Laboratory data

## Cs3Sb2I9
Experimental results
band gap: 2.0 eV